The accepted value for the band gap of CeScO₃ is 2.91 eV.

What is the band gap of Cd₁₂Ge₁₇B₈O₅₈? It is around 4.27 eV.